According to lab measurements, ThAl (TlI type) has a unit cell of a = 11.45 Å, b = 4.42 Å, c = 4.19 Å. According to lab measurements, Pb3ZnNb2O9 (Pm-3m, cubic perovskite (paraelectric), 573 K) has a unit cell of a = 4.066 Å. According to lab measurements, NaHg4 (hexagonal) has a unit cell of c = 9.7 Å. According to lab measurements, Si2Te3 (triclinic) has a unit cell of a = 7.428 Å, b = 7.428 Å, c = 13.488 Å. In the laboratory, LuF3 (orthorhombic YF3 type) shows a unit cell of a = 6.151 Å, b = 6.758 Å, c = 4.467 Å. In the laboratory, IrSn1.5Te1.5 (skutterudite, pseudocubic cell) shows a unit cell of a = 9.332 Å. According to lab measurements, TaS2 (R3m, 6R) has a unit cell of a = 3.34 Å. In the laboratory, Cu2O (Pn-3m, cuprite) shows a unit cell of a = 4.268 Å. In the laboratory, Ca2Mg5Si8O22(OH)2 (tremolite) shows a unit cell of a = 9.818 Å, b = 18.047 Å, c = 5.273 Å. In the laboratory, Au0.831Ag0.169 shows a unit cell of a = 4.065 Å. In the laboratory, Li7MnN4 (P-43n, fluorite-derived) shows a unit cell of a = 9.571 Å. According to lab measurements, Li0.10(Ni0.15Mn0.55Co0.1)O2 (R-3m, NaFeO2 type, electrochemically delithiated) has a unit cell of a = 2.833 Å, c = 14.343 Å. According to lab measurements, Au0.96In0.04 (powder, quenched solid solution, annealed powder, 288.3 K) has a unit cell of a = 4.088 Å. According to lab measurements, V55Fe6.4Ti19.5Cr19.1 (Im-3m, bcc) has a unit cell of a = 3.028 Å. According to lab measurements, Ni10P3Sn (Ni10P3Sn type) has a unit cell of c = 9.617 Å. According to lab measurements, Mo2C (face-centred cubic) has a unit cell of a = 4.14 Å. According to lab measurements, La0.95Lu0.66Sc2.39(BO3)4 (R32, huntite-family, R32) has a unit cell of a = 9.874 Å, c = 8.07 Å. According to lab measurements, ThCo (orthorhombic) has a unit cell of a = 3.74 Å, b = 10.88 Å, c = 4.16 Å. According to lab measurements, H2O (P63/mmc, ice Ih, 223.15 K) has a unit cell of a = 4.51 Å, c = 7.34 Å. According to lab measurements, Ta0.36B0.64 (P6/mmm, AlB2 type, low-boron composition of TaB2 phase) has a unit cell of a = 3.099 Å. In the laboratory, Ti36Mn55V5Zr4 (P63/mmc, C14 Laves) shows a unit cell of a = 4.909 Å, c = 8.011 Å. According to lab measurements, Se (trigonal, 291 K) has a unit cell of a = 4.363 Å, c = 4.96 Å. According to lab measurements, Ca3Si3O9 (wollastonite-Tc) has a unit cell of a = 7.926 Å, b = 7.32 Å, c = 7.065 Å. In the laboratory, Cd4SiSe6 (α, monoclinic) shows a unit cell of a = 12.81 Å.